| compound | formation enthalpy [kcal/mol], experimental |
|---|---|
| KClO3 | -93.8 |
| PrSn3 (Pm-3m, AuCu3 type, 298 K) | -55.94 |
| Fe2SiO4 (spinel) | -351.9 |
| AuCl (298 K) | -8.6 |
| Ce2S3 (298 K) | -300 |
| LiAlSi2O6 (β-spodumene, 298 K) | -722.5 |
| MgO | -143.3 |
| Ag2MoO4 | -200.4 |
| PbF2 (β, 298 K) | -161.6 |
| CoSO4 (298 K) | -207.5 |
| WSi2 (I4/mmm, MoSi2 type, 298 K) | -22.4 |
| GaP (298 K) | -24 |
| K2PdCl6 | -277 |
| PCl5 (relative to white phosphorus) | -106 |
| RbF (298 K) | -133.23 |
| LiCl (Fm-3m, NaCl structure, 298 K) | -96 |
| Cd(OH)2 (298 K) | -134.7 |
| Na3PO4 (298 K) | -457 |
| BaI2 (298.15 K) | -144.7 |
| GdOCl (298 K) | -235.1 |
| Zn3N2 (298 K) | -5.3 |
| CoS (α, precipitated, 298 K) | -19.3 |
| CrN (Fm-3m, rock salt (B1), 298 K) | -28.2 |
| RuO2 (P42/mnm, rutile, 298 K) | -72.8 |